For CsHgSbSe3, the energy gap is 1.65 eV. SrFe4Sb12 is metallic, so its energy gap is 0 eV. InSb is a narrow-gap material with an energy gap of 0.17 eV. With an energy gap of approximately 0.4 eV, RhAsSb is a narrow-gap material. It takes 3.7 eV to lift an electron across the energy gap of SbTaO4. Sb5O7I has an energy gap of 3.3 eV.